C60 (high-temperature range, up to 1180 K) | measured | volume thermal expansion coefficient 47 10⁻⁶/K
Fe (293 K) | measured | volume thermal expansion coefficient 33.6 10⁻⁶/K
C (graphite, 293 K) | measured | volume thermal expansion coefficient 24.2 10⁻⁶/K
NH3 (solid, at about 0.9 of the melting temperature) | measured | volume thermal expansion coefficient 295 10⁻⁶/K